Values from experiment

## InN (P63mc, wurtzite, intrinsic or unintentionally doped, 300 K)
Experimental results
electron mobility: 3200 cm²/(V s)

## Ba8Ga15Si31 (5.6e+20 carriers per cm³, 298 K)
Experimental results
electron mobility: 10.4 cm²/(V s)

## InAs (film, 2.9e+15 carriers per cm³, n-type, undoped 17 um VPE heteroepitaxial layer, not corrected for surface accumulation, Hall, 300 K)
Experimental results
electron mobility: 22700 cm²/(V s)

## Ge (film, 3e+19 carriers per cm³, n-type, P-doped, epitaxial, optical Drude mobility)
Experimental results
electron mobility: 374 cm²/(V s)

## CdS (4.1e+17 carriers per cm³, n-type, compensated, Hall, 300 K)
Experimental results
electron mobility: 270 cm²/(V s)

## InSb (F-43m, zincblende, high-purity n-type, 298 K)
Experimental results
electron mobility: 78000 cm²/(V s)

## ZnO (film, 2e+20 carriers per cm³, n-type, Li-implanted at 50 keV, annealed above 650 C, microvoids, Hall, 298 K)
Experimental results
electron mobility: 20.2 cm²/(V s)

## Ga2O3 (β, n-type, floating zone, along b)
Experimental results
electron mobility: 46 cm²/(V s)

## ZnGa2O4 (1.2e+19 carriers per cm³, spinel, n-type, maximum measured, Hall, 298 K)
Experimental results
electron mobility: 107 cm²/(V s)

## ZnO (film, 3.4e+19 carriers per cm³, Ga-doped, sol-gel dip-coated, argon-annealed)
Experimental results
electron mobility: 15.74 cm²/(V s)

## ZnO (Hall, 100 K)
Experimental results
electron mobility: 1000 cm²/(V s)

## InSb (approximate, 298 K)
Experimental results
electron mobility: 77000 cm²/(V s)

## Ge (cubic, 300 K)
Experimental results
electron mobility: 3900 cm²/(V s)

## Ge (pure, intrinsic, 300 K)
Experimental results
electron mobility: 3900 cm²/(V s)

## ZnO (film, 6.7e+20 carriers per cm³, Sc-doped, 2.5 at.%, Hall)
Experimental results
electron mobility: 30.1 cm²/(V s)

## SiC (4H)
Experimental results
electron mobility: 720 cm²/(V s)

## C (Fd-3m, diamond, 291 K)
Experimental results
electron mobility: 1400 cm²/(V s)

## ZnO (film, 2.3e+20 carriers per cm³, Ga-doped, magnetron sputtered film)
Experimental results
electron mobility: 6.4 cm²/(V s)

## Si (purest material available, drift, 300 K)
Experimental results
electron mobility: 1500 cm²/(V s)

## CdTe (300 K)
Experimental results
electron mobility: 800 cm²/(V s)

## Ga2O3 (C2/m, film, 7.4e+15 carriers per cm³, β, n-type, MOCVD on (010) Ga2O3:Fe)
Experimental results
electron mobility: 176 cm²/(V s)

## Ga0.90Al0.10As (300 K)
Experimental results
electron mobility: 6000 cm²/(V s)

## GaP0.8As0.2 (1.4e+18 carriers per cm³, Se doped, 300 K)
Experimental results
electron mobility: 90 cm²/(V s)

## In0.498Ga0.502P (film, epitaxial, lattice matched to GaAs, Hall, 175 K)
Experimental results
electron mobility: 5520 cm²/(V s)

## Na0.7WO3 (approximate value, metallic bronze, 298 K)
Experimental results
electron mobility: 20 cm²/(V s)

## GaN (P63mc, film, 5.1e+17 carriers per cm³, wurtzite, n-type, O-plasma-treated oriented nanofilm on Si, Hall)
Experimental results
electron mobility: 2.88 cm²/(V s)

## PbI2 (hexagonal, 300 K)
Experimental results
electron mobility: 8 cm²/(V s)

## ZnO (film, 2.9e+20 carriers per cm³, n-type, Ti-doped 1.6 at.%, ALD at 200 C)
Experimental results
electron mobility: 20.4 cm²/(V s)

## ZnO (film, 5e+20 carriers per cm³, Al-doped, spatial ALD at 200 C)
Experimental results
electron mobility: 6 cm²/(V s)

## PbNi0.01Se (polycrystal, 3.4e+19 carriers per cm³, face-centred cubic, n-type, Hall, 300 K)
Experimental results
electron mobility: 756 cm²/(V s)

## ZnO (P63mc, wurtzite, highest reported value, Hall, 300 K)
Experimental results
electron mobility: 200 cm²/(V s)

## Ag2Te (P2/m, α, monoclinic)
Experimental results
electron mobility: 10000 cm²/(V s)